Laboratory data

As measured, Ru(NH3)6(BF4)3 (mean metal-ammonia distance, for Ru-N) is found to have a bond length of 2.1 Å.

As measured, MgTiO3 (R-3, geikielite, for Ti-O) is found to have a bond length of 1.9 Å.

As measured, BaCrO3 (P63/mmc, 14H, Cr(1)-O(1), for Cr-O) is found to have a bond length of 2 Å.

BiCl3 (for Bi-Cl) was studied experimentally, and its bond length equals 2.5 Å.

CdO (cubic, for Cd-O) was studied experimentally, and its bond length equals 2.4 Å.

Nb3Cl5O2 (Pnnm, Nb2-Cl2, for Nb-Cl, 295 K) was studied experimentally, and its bond length equals 2.4 Å.

Sr2CrO4 (Pna21, orthorhombic, unusually short fourth bond, first CrO4 site, for Cr-O) was studied experimentally, and its bond length equals 1.7 Å.

As measured, CrF2 (P21/c, CuF2 type, monoclinic, shortest of three distances in distorted octahedron, for Cr-F) is found to have a bond length of 2 Å.

As measured, Ti0.95Zr0.05O2 (P42/mnm, ceramic, rutile, average over the octahedron's bonds, for Ti-O) is found to have a bond length of 2 Å.

As measured, PbTeO3 (P41, tetragonal, shortest, for Te-O) is found to have a bond length of 1.8 Å.

ZrO2 (average, coordination number 8, for Zr-O) was studied experimentally, and its bond length equals 2.2 Å.

As measured, HfC (Fm-3m, NaCl type (B1), for Hf-C) is found to have a bond length of 2.3 Å.

As measured, Pd84Si16 (amorphous, for Pd-Pd) is found to have a bond length of 2.8 Å.

AgNpO2(SeO3) (β, Se(1) site, two bonds, for Se-O) was studied experimentally, and its bond length equals 1.7 Å.

NaH2AsO4(H2O) (deuterated, As to non-hydroxyl O, longer bond, for As-O) was studied experimentally, and its bond length equals 1.7 Å.

Hg (α (rhombohedral), for Hg-Hg) was studied experimentally, and its bond length equals 3 Å.

Tb80Ga20 (amorphous, asymmetric line shape analysis, for Tb-Tb, 200 K) was studied experimentally, and its bond length equals 3.5 Å.

YB12 (Fm-3m, powder, UB12 type, for Y-B) was studied experimentally, and its bond length equals 2.8 Å.

As measured, Ca2RuO4 (short in-plane Ru-O(1) bond, for Ru-O) is found to have a bond length of 2 Å.

As measured, Mg2SiO4 (Pnma, forsterite, mean over Mg(1) octahedron, for Mg-O, 298 K) is found to have a bond length of 2.1 Å.

As measured, K3Cu2F7 (I4/mmm, Sr3Ti2O7 type, for Cu-F) is found to have a bond length of 1.9 Å.

As measured, Li2Ge7O15 (Pbcn, shortest at octahedral Ge(1), for Ge-O) is found to have a bond length of 1.9 Å.

Mo2.06S3 (P21/m, for Mo-S, 298 K) was studied experimentally, and its bond length equals 2.3 Å.

Mg2Ga5 (Mg2Ga5 type, tI28, for Ga-Ga) was studied experimentally, and its bond length equals 2.6 Å.